| compound | Grüneisen parameter, lab-measured |
|---|---|
| In (tetragonal) | 2.8 |
| Cs (from expansion, compressibility and heat capacity, 298 K) | 1.3 |
| Ca3Al2Si3O12 (grossular (garnet)) | 1 |
| Al | 2.2 |